{"formula": "NpBi (Fm-3m, NaCl type, for Np-Bi)", "source": "lab-measured", "bond length [Å]": 3.186}
{"formula": "CsMgAsO4(H2O)6 (F-43m, Cs to water oxygen, for Cs-O)", "source": "lab-measured", "bond length [Å]": 3.63}
{"formula": "Cu2P2O7 (C2/c, α, shortest of several Cu-O distances, for Cu-O)", "source": "lab-measured", "bond length [Å]": 1.917}
{"formula": "PuOF (CaF2 type, for Pu-(O,F))", "source": "lab-measured", "bond length [Å]": 2.473}
{"formula": "ZnCO3 (R-3c, calcite type, for C-O, 298 K)", "source": "lab-measured", "bond length [Å]": 1.28}
{"formula": "Nd2O3 (La2O3 type, mean M-O distance, for Nd-O)", "source": "lab-measured", "bond length [Å]": 2.5}
{"formula": "CaH2 (Pnma, orthorhombic, for Ca-H)", "source": "lab-measured", "bond length [Å]": 2.32}
{"formula": "CsFeF3 (M-F within face-sharing octahedra, for Fe-F)", "source": "lab-measured", "bond length [Å]": 2.102}
{"formula": "Ag0.68V2O5 (C2/m, shortest V(1)-O distance, terminal oxygen, for V-O)", "source": "lab-measured", "bond length [Å]": 1.49}
{"formula": "Ar (fcc, for Ar-Ar)", "source": "lab-measured", "bond length [Å]": 3.84}
{"formula": "Ar (Fm-3m, fcc, extrapolated to 0 K, for Ar-Ar)", "source": "lab-measured", "bond length [Å]": 3.76}
{"formula": "NaNO3 (for N-O)", "source": "lab-measured", "bond length [Å]": 1.241}
{"formula": "(NbSe4)3I (P4/mnc, short Nb-Nb distance in chain, phase above 274 K, for Nb-Nb, along c)", "source": "lab-measured", "bond length [Å]": 3.06}
{"formula": "PtAs2 (Pa-3, pyrite type, for Pt-As, 298 K)", "source": "lab-measured", "bond length [Å]": 2.49}
{"formula": "RbBr (Fm-3m, rock salt, for Rb-Br)", "source": "lab-measured", "bond length [Å]": 3.45}
{"formula": "PtP2 (Pa-3, pyrite type, for Pt-P, 298 K)", "source": "lab-measured", "bond length [Å]": 2.391}
{"formula": "TiO2 (P42/mnm, rutile, metal-metal distance along rutile chain, for Ti-Ti)", "source": "lab-measured", "bond length [Å]": 2.96}
{"formula": "BrF4Sb2F11 (monoclinic, equatorial F in BrF4 cation, for Br-F)", "source": "lab-measured", "bond length [Å]": 1.77}
{"formula": "BaSnO3 (perovskite, for Sn-O)", "source": "lab-measured", "bond length [Å]": 2.05}
{"formula": "NaI (for Na-I)", "source": "lab-measured", "bond length [Å]": 3.236}
{"formula": "UNb3O10 (shortest bond, in uranyl group, for U-O)", "source": "lab-measured", "bond length [Å]": 1.95}
{"formula": "Ca6(SiO4)(Si3O10) (kilchoanite, average over Ca coordination polyhedra, for Ca-O)", "source": "lab-measured", "bond length [Å]": 2.416}
{"formula": "MnCrO4 (basal O of MnO6 octahedron, for Mn-O)", "source": "lab-measured", "bond length [Å]": 2.11}
{"formula": "PtSb2 (for Pt-Sb)", "source": "lab-measured", "bond length [Å]": 2.67}
{"formula": "HfSiO4 (I41/amd, hafnon, four shorter bonds of HfO8 unit, for Hf-O)", "source": "lab-measured", "bond length [Å]": 2.1}
{"formula": "Cs7O (P-6m2, mean, Cs coordinated by two O, for Cs-O)", "source": "lab-measured", "bond length [Å]": 2.89}
{"formula": "Si (deduced from lattice constant, for Si-Si)", "source": "lab-measured", "bond length [Å]": 2.352}
{"formula": "NiSbS (P213, ullmannite, cobaltite type, for Ni-S)", "source": "lab-measured", "bond length [Å]": 2.34}
{"formula": "Mn10Sb2As2Si2O24 (Cc, parwelite, mean over polyhedron, for As-O)", "source": "lab-measured", "bond length [Å]": 1.68}
{"formula": "KCl (solid compared with melt, probably near melting point, for K-Cl)", "source": "lab-measured", "bond length [Å]": 3.26}
{"formula": "Co2SiO4 (Fd-3m, spinel (γ), average over polyhedra, for Si-O, 298 K)", "source": "lab-measured", "bond length [Å]": 1.646}
{"formula": "ZnF2 (P42/mnm, rutile structure, the other two bonds of the octahedron, for Zn-F)", "source": "lab-measured", "bond length [Å]": 2.015}